Values from experiment

- Al6Si2O13 (ceramic, mullite, grain size about 1 um): Young's modulus (measured) 270 GPa
- InAs (along [011], 300 K): Young's modulus (measured) 79.3 GPa
- NaI (Fm-3m): Young's modulus (measured) 22 GPa
- AlN (sample density 3.03 g/cm3, 1673 K): Young's modulus (measured) 275.57 GPa